Measured properties

[experimental] Rb (atomization enthalpy at 298 K, 298 K): cohesive energy = 81 kJ/mol